Experimental results

According to lab measurements, Al2O3 (R-3c, ceramic, α, 99.5% pure, 3.87 g/cm3, 60 Hz AC rms, 0.02 cm thick) has a breakdown field of 331 kV/cm.

In the laboratory, Pb0.88Ca0.12ZrO3 (film, perovskite, antiferroelectric film annealed at 650 C) shows a breakdown field of 2790 kV/cm.